Reported measurements

## ICl3 (298 K)
Experimental results
formation enthalpy: -88 kJ/mol

## Mg17Al12 (I-43m, α-Mn type)
Experimental results
formation enthalpy: -110 kJ/mol

## KMg3AlSi3O10(OH)2 (phlogopite, from the elements, adjusted for consistency with phase equilibria, 298 K)
Experimental results
formation enthalpy: -6210 kJ/mol

## AgBr (298 K)
Experimental results
formation enthalpy: -99 kJ/mol

## LiH (Fm-3m, NaCl type, 298 K)
Experimental results
formation enthalpy: -91 kJ/mol

## KMg3AlSi3O10(OH)2 (phlogopite, Al/Si ordered, 298.15 K)
Experimental results
formation enthalpy: -6250 kJ/mol

## BaCl2
Experimental results
formation enthalpy: -859 kJ/mol

## Ba(ClO3)2
Experimental results
formation enthalpy: -755 kJ/mol

## K2S5 (triclinic)
Experimental results
formation enthalpy: -475 kJ/mol

## Nd(NO3)3(H2O)6 (hexahydrate)
Experimental results
formation enthalpy: -3070 kJ/mol

## UO2SO4 (298 K)
Experimental results
formation enthalpy: -1890 kJ/mol

## MnSiO3 (rhodonite, 298 K)
Experimental results
formation enthalpy: -1320 kJ/mol

## CaS
Experimental results
formation enthalpy: -475 kJ/mol

## CaSiO3 (wollastonite, 298.15 K)
Experimental results
formation enthalpy: -1630 kJ/mol

## LaI3 (298 K)
Experimental results
formation enthalpy: -701 kJ/mol

## CrCl2 (298 K)
Experimental results
formation enthalpy: -406 kJ/mol

## HgCl2 (orthorhombic, 298 K)
Experimental results
formation enthalpy: -230 kJ/mol

## BN (298 K)
Experimental results
formation enthalpy: -250 kJ/mol

## CaAl4O7 (monoclinic)
Experimental results
formation enthalpy: -4020 kJ/mol

## TaC0.90 (γ, 298 K)
Experimental results
formation enthalpy: -133 kJ/mol

## SnO2 (cassiterite, 298 K)
Experimental results
formation enthalpy: -581 kJ/mol

## Ce(NO3)3(H2O)6 (298 K)
Experimental results
formation enthalpy: -3050 kJ/mol

## VO (298 K)
Experimental results
formation enthalpy: -418 kJ/mol

## CsCN (298.15 K)
Experimental results
formation enthalpy: -121 kJ/mol

## AgCN (trigonal, 298 K)
Experimental results
formation enthalpy: 146 kJ/mol

## AlOOH (boehmite, 298 K)
Experimental results
formation enthalpy: -1000 kJ/mol

## Ba(ClO4)2(H2O)3 (298 K)
Experimental results
formation enthalpy: -1700 kJ/mol

## UO2SeO3 (α, 298.15 K)
Experimental results
formation enthalpy: -1520 kJ/mol

## Sr(NO3)2 (298 K)
Experimental results
formation enthalpy: -976 kJ/mol

## Nb3Cl8 (Nb3Cl8 type)
Experimental results
formation enthalpy: -1610 kJ/mol

## Fe2SiO4 (298 K)
Experimental results
formation enthalpy: -1470 kJ/mol

## Al9Cr4 (γ4)
Experimental results
formation enthalpy: -207 kJ/mol